As measured, CdCO3 (R-3c, calcite type, for Cd-O, 298 K) is found to have a bond length of 2.3 Å.
KCo(Au(CN)2)3 (P312, for Co-N) was studied experimentally, and its bond length equals 2.1 Å.
KXeO3F (longest of three Xe-O bonds, for Xe-O) was studied experimentally, and its bond length equals 1.8 Å.
VSb (P63/mmc, NiAs type, for V-Sb) was studied experimentally, and its bond length equals 2.8 Å.
Cu3AsS4 (enargite, Cu(1) site, second bond, for Cu-S) was studied experimentally, and its bond length equals 2.4 Å.
As measured, AsCl3 (intramolecular bond in molecular crystal, for As-Cl) is found to have a bond length of 2.2 Å.
SbCl5(SeOCl2) (one of two inequivalent molecules, for Se-O) was studied experimentally, and its bond length equals 1.7 Å.
As measured, Y0.8Pr0.2Ba2Cu3O7 (orthorhombic, Cu(1)-O(4) bond, for Cu-O) is found to have a bond length of 1.9 Å.
TiS (NiAs type, for Ti-S) was studied experimentally, and its bond length equals 2.5 Å.
Th2S5 (Pbcn, orthorhombic, shortest of several Th-S distances, for Th-S) was studied experimentally, and its bond length equals 2.9 Å.
LaMnO3 (Pnma, middle of three in distorted octahedron, for Mn-O) was studied experimentally, and its bond length equals 2 Å.
As measured, Ti2O3 (R-3c, corundum type, across shared octahedral face, for Ti-Ti, 296 K) is found to have a bond length of 2.6 Å.
Ca(OH)2 (CdI2 type, for Ca-O) was studied experimentally, and its bond length equals 2.4 Å.
As measured, TaO2 (P42/mnm, rutile, for Ta-O) is found to have a bond length of 2 Å.
KHSeO4 (Pbca, shortest Se-O bond, Se(1)-O(14), for Se-O) was studied experimentally, and its bond length equals 1.6 Å.
RbH3(SeO3)2 (P212121, I, Se(1)-O(3) bond, for Se-O, 298 K) was studied experimentally, and its bond length equals 1.7 Å.